Experimental results

CaCl2(CaO)2 (298 K) | lab-measured | formation enthalpy -505 kcal/mol
SiO2 (P42/mnm, stishovite) | lab-measured | formation enthalpy -205.8 kcal/mol
Al(OH)3 (amorphous, 298 K) | lab-measured | formation enthalpy -305 kcal/mol
LiBeF3 (298 K) | lab-measured | formation enthalpy -394.55 kcal/mol
FeO | lab-measured | formation enthalpy -66 kcal/mol
BiOCl (bismoclite) | lab-measured | formation enthalpy -87.8 kcal/mol
LiOH (PbO type, 298 K) | lab-measured | formation enthalpy -116.5 kcal/mol
AgCl (298 K) | lab-measured | formation enthalpy -30.11 kcal/mol
TiC (298 K) | lab-measured | formation enthalpy -44.13 kcal/mol
RbOH (298 K) | lab-measured | formation enthalpy -98.9 kcal/mol
Mo2C (hexagonal) | lab-measured | formation enthalpy -11 kcal/mol
Cu2O (298 K) | lab-measured | formation enthalpy -43 kcal/mol
BaWO4 (298 K) | lab-measured | formation enthalpy -402 kcal/mol
Mn(OH)2 (298 K) | lab-measured | formation enthalpy -163.4 kcal/mol
Na5P3O10 (form I, quenched, 298 K) | lab-measured | formation enthalpy -1051.4 kcal/mol
Ba2SiO4 | lab-measured | formation enthalpy -544.8 kcal/mol